- ZnTe (F-43m, sphalerite, 300 K): linear thermal expansion coefficient (measured) 8.2 10⁻⁶/K
- Ho (along c, 300 K): linear thermal expansion coefficient (measured) 13 10⁻⁶/K